Experimental results

composition	unit cell (experimental)
Nb3Au (Pm-3n, polycrystal, W3O type (cP8))	a = 5.203 Å
Ca6Al2(SO4)3(OH)12(H2O)26 (P31c, powder, ettringite, synthetic)	a = 11.22 Å, c = 21.41 Å
CrSi2 (hexagonal)	c = 6.364 Å
Sr(Fe0.5Re0.5)O3 (tetragonal)	a = 7.86 Å, c = 7.89 Å
Li2PbSiS4 (tetragonal)	a = 6.462 Å, c = 7.733 Å
HfF4 (β-ZrF4 type)	a = 11.725 Å, b = 9.869 Å, c = 7.636 Å
Au	a = 4.062 Å
V3O5 (low-temperature phase, 298 K)	b = 5.042 Å
MnS (α, cubic)	a = 5.23 Å
Ag2.1In3.3Te6 (I-42d, polycrystal, chalcopyrite)	a = 6.36 Å, c = 12.5 Å
Al2Cu (I4/mcm, CuAl2 type)	a = 6.052 Å, c = 4.87 Å
Ba2RuO4 (I4/mmm, powder, K2NiF4 type, synthesised at 65 kbar and 1200 C)	a = 3.99 Å, c = 13.43 Å